Measured properties

Experiment gives InSb (zincblende, drift, 300 K) an electron mobility of 77000 cm²/(V s).